## Pr1.106Fe4B4 (P42/n, commensurate superstructure cell, 298 K)
Measured results
unit cell: c = 74.18 Å

## VAl3 (I4/mmm, D0_22)
Measured results
unit cell: a = 3.78 Å, c = 8.33 Å

## Mo3Al2C (P4132, polycrystal, β-Mn type)
Measured results
unit cell: a = 6.86 Å

## NiBe (body-centred cubic)
Measured results
unit cell: a = 2.61 Å

## ErPdIn (P-62m, Fe2P type)
Measured results
unit cell: a = 7.63 Å, c = 3.75 Å

## Hg3Se2Br2 (orthorhombic)
Measured results
unit cell: a = 9.45 Å

## Cd(NH4)(PO4)(H2O)6 (powder, struvite type)
Measured results
unit cell: a = 13.88 Å, b = 12.25 Å, c = 11.39 Å

## HgI2 (tetragonal)
Measured results
unit cell: a = 4.36 Å, c = 12.34 Å

## BaSeS2O6(H2O)2 (orthorhombic)
Measured results
unit cell: a = 9 Å, b = 17.84 Å, c = 10.74 Å

## MnSb2O4 (P42/mbc, schafarzikite type)
Measured results
unit cell: a = 8.71 Å, c = 6 Å

## RuSi1.5 (tetragonal, approximate composition)
Measured results
unit cell: c = 8.95 Å

## BAs (F-43m, zincblende)
Measured results
unit cell: a = 4.77 Å

## LiAlSi2O6 (spodumene)
Measured results
unit cell: a = 9.52 Å, b = 8.32 Å, c = 5.25 Å

## La3GeSb0.31Se7 (hexagonal)
Measured results
unit cell: a = 10.77 Å, c = 6.09 Å

## La2Te3 (I-43d, Th3P4-defect structure)
Measured results
unit cell: a = 9.62 Å

## GdVO4 (I41/amd)
Measured results
unit cell: a = 7.21 Å, c = 6.35 Å

## PuF6
Measured results
unit cell: a = 9.95 Å, b = 9.02 Å

## Tb0.2Dy0.8Al2
Measured results
unit cell: a = 7.84 Å

## Tl2Ba2Ca2Cu3O10 (Tl-2223, self-flux grown, nominal oxygen content)
Measured results
unit cell: c = 35.74 Å

## Cu2CdSiSe4 (α, orthorhombic)
Measured results
unit cell: c = 6.54 Å

## S (monoclinic, 376 K)
Measured results
unit cell: a = 10.9 Å, b = 10.96 Å, c = 11.02 Å

## LaCo12B6 (R-3m, SrNi12B6 type, 200 K)
Measured results
unit cell: a = 9.5 Å, c = 7.49 Å

## V0.9Re0.1O2 (P42/mnm, powder, rutile, 295 K)
Measured results
unit cell: a = 4.58 Å, c = 2.85 Å

## CaCrO4 (I41/amd, H0_3 type)
Measured results
unit cell: a = 7.26 Å, c = 6.35 Å

## Nb0.8Au0.15Pt0.05 (Pm-3n, polycrystal, W3O type (cP8))
Measured results
unit cell: a = 5.21 Å

## ZnS (21R)
Measured results
unit cell: a = 3.82 Å, c = 65.52 Å

## V15Ni10Si (dodecagonal quasicrystal, period along twelvefold axis)
Measured results
unit cell: c = 4.5 Å

## Mn3N2 (tetragonal)
Measured results
unit cell: a = 4.2 Å, c = 4.03 Å

## FeAl(PO4)(OH)2(H2O) (childrenite, Bba2 setting)
Measured results
unit cell: a = 10.39 Å, b = 13.39 Å, c = 6.92 Å

## PtS (cooperite)
Measured results
unit cell: a = 3.48 Å, c = 6.11 Å

## ZnO (P63mc, wurtzite, 300 K)
Measured results
unit cell: a = 3.25 Å, c = 5.21 Å

## LiTaO3 (rhombohedral)
Measured results
unit cell: a = 5.15 Å, c = 13.76 Å